Experiments find that CuCl has a zone-centre LO phonon of 217 cm⁻¹.

Experiment gives KF (Fm-3m) a zone-centre LO phonon of 330 cm⁻¹.